Laboratory data

As measured, Al (film, at 550 nm) is found to have a refractive index of 0.76. Na3Fe(CN)6(H2O)2 (at 589 nm, least principal value) was studied experimentally, and its refractive index equals 1.531. As measured, KH2PO4 (at 633 nm, KDP, in the basal plane) is found to have a refractive index of 1.5074. U(SO4)2(H2O)4 (at 589 nm, middle principal value) was studied experimentally, and its refractive index equals 1.62. AlP (at the band-gap photon energy) was studied experimentally, and its refractive index equals 2.97. ZnS (at 589 nm, pigment) was studied experimentally, and its refractive index equals 2.37. MnFe2(PO4)2(OH)2(H2O)8 (P21/c, at 589 nm, pseudolaueite, greatest principal value) was studied experimentally, and its refractive index equals 1.686. PbZrO3 (at 589 nm, middle principal value) was studied experimentally, and its refractive index equals 2.18. NaClO4 (at 589 nm, least principal value, 298 K) was studied experimentally, and its refractive index equals 1.4606. MgO (film) was studied experimentally, and its refractive index equals 1.68. As measured, Pb (at 589 nm, bulk metal) is found to have a refractive index of 2.01. Mn2AsO4OH (at 589 nm, middle principal value) was studied experimentally, and its refractive index equals 1.807.